Reported measurements

- UO2 (298 K): electronic permittivity (measured) 5.3